- Ge (diamond): spin-orbit splitting of the valence band (experimental) 0.28 eV
- Si (1.8 K): spin-orbit splitting of the valence band (experimental) 0.0441 eV
- CdGeAs2 (I-42d, chalcopyrite, from observed transition splittings, crystal field separated): spin-orbit splitting of the valence band (experimental) 0.33 eV
- InP (zincblende, 300 K): spin-orbit splitting of the valence band (experimental) 0.11 eV
- CdS: spin-orbit splitting of the valence band (experimental) 0.066 eV
- Ga0.75In0.25Sb (polycrystal, 300 K): spin-orbit splitting of the valence band (experimental) 0.76 eV
- Zn0.53Cd0.47Se: spin-orbit splitting of the valence band (experimental) 0.442 eV
- CdTe (zincblende): spin-orbit splitting of the valence band (experimental) 0.9 eV
- GaSb (30 K): spin-orbit splitting of the valence band (experimental) 0.749 eV
- InP (300 K): spin-orbit splitting of the valence band (experimental) 0.108 eV
- AlAs (zincblende, 300 K): spin-orbit splitting of the valence band (experimental) 0.29 eV
- CuAlS2 (I-42d, chalcopyrite, from interband transitions, quasi-cubic model): spin-orbit splitting of the valence band (experimental) 0 eV
- CuInTe2 (I-42d, chalcopyrite, from observed A, B, C transitions via quasi-cubic model): spin-orbit splitting of the valence band (experimental) 0.61 eV
- CdTe (F-43m, zinc blende): spin-orbit splitting of the valence band (experimental) 0.95 eV
- AlSb (F-43m, zincblende, 0 K): spin-orbit splitting of the valence band (experimental) 0.645 eV
- Si (Fd-3m, diamond): spin-orbit splitting of the valence band (experimental) 0.045 eV
- InAs (F-43m, zinc blende): spin-orbit splitting of the valence band (experimental) 0.38 eV
- AlAs (F-43m, zincblende, 300 K): spin-orbit splitting of the valence band (experimental) 0.275 eV
- RbBr (77 K): spin-orbit splitting of the valence band (experimental) 0.5 eV
- ZnSiAs2 (I-42d, chalcopyrite, 300 K): spin-orbit splitting of the valence band (experimental) 0.28 eV
- CuInTe2 (I-42d, chalcopyrite, from measured transition energies via quasicubic model, 300 K): spin-orbit splitting of the valence band (experimental) 0.61 eV
- Ge (zero-pressure intercept of linear fit, 10 K): spin-orbit splitting of the valence band (experimental) 0.294 eV
- InSb: spin-orbit splitting of the valence band (experimental) 0.8 eV
- KBr: spin-orbit splitting of the valence band (experimental) 0.48 eV
- Kr (solid, 4.2 K): spin-orbit splitting of the valence band (experimental) 0.64 eV
- CdSe: spin-orbit splitting of the valence band (experimental) 0.43 eV
- HgTe (low temperature): spin-orbit splitting of the valence band (experimental) 1.05 eV
- ZnGeAs2 (I-42d, chalcopyrite, from observed transition splittings, crystal field separated): spin-orbit splitting of the valence band (experimental) 0.31 eV
- CdSe (P63mc, wurtzite): spin-orbit splitting of the valence band (experimental) 0.416 eV
- CdTe: spin-orbit splitting of the valence band (experimental) 0.93 eV
- GaP (F-43m, zincblende): spin-orbit splitting of the valence band (experimental) 0.1 eV
- CdSe (cubic): spin-orbit splitting of the valence band (experimental) 0.41 eV